| formula | ferroelectric Curie temperature [°C], measured |
|---|---|
| BaTiO3 (ceramic, approximate, from dielectric peak) | 120 |
| Sr0.8Ca0.2Bi4Ti4O15 (ceramic, Fe2O3 added) | 595 |
| Sr0.75Ba0.25Nb2O6 (tungsten bronze, relaxor, diffuse transition, dielectric maximum, approximate) | 55 |
| (Pb(Co0.5W0.5)O3)0.55(PbTiO3)0.45 (perovskite, approximate value, at morphotropic phase boundary composition) | 310 |
| Pb(Sc0.5Ta0.5)O3 (well ordered B-site cations after long annealing, first-order transition) | 13 |
| SrBi8Ti7O27 | 600 |
| BaTi0.9Zr0.1O3 (ceramic) | 90 |
| BaTiO3 (film, compressively strained 100 nm film on LaNiO3/Si, broad peak, approximate) | 100 |
| Bi0.34Pb0.66Sc0.34Ti0.66O3 (ceramic, perovskite, Mn-modified) | 468 |
| K0.53Na0.47TiOPO4 | 914 |
| PbNb2O6 (ceramic, commercial transducer ceramic) | 550 |
| K0.467775Na0.467775Li0.05445Ag0.01Nb0.99Sb0.01O3 (ceramic, perovskite) | 445 |
| Ba0.25Sr0.65Ca0.1Nb2O6 | 62 |
| BaTiO3 (ceramic, tetragonal perovskite) | 120 |
| Pb0.962Ba0.024Sr0.024(Sc0.5Nb0.5)0.16(Mg0.3333Nb0.6667)0.17(Ni0.3333Nb0.6667)0.17Zr0.13Ti0.37O3 (ceramic, perovskite) | 153 |
| PbTa2O6 (orthorhombic ferroelectric) | 260 |
| Pb(Zr0.95Ti0.05)O3 (ceramic, doped with about 2% Nb) | 227 |
| PbZr0.52Ti0.48O3 (ceramic, tetragonal perovskite, doped with 1% Nb2O5) | 320 |
| Bi0.36Pb0.64Sc0.3564Zr0.0036Ti0.64O3 (ceramic, perovskite) | 420 |
| Pb0.7Ca0.3TiO3 (film, sputtered film) | 270 |
| Bi4Ti2.965(Cu0.3333Sb0.6667)0.035O12 (ceramic) | 671 |
| KNbO3 (perovskite, tetragonal to cubic, on heating) | 456 |
| Bi4Ti2.92W0.04Ta0.04O12 (ceramic) | 648 |
| NaNO2 | 163.8 |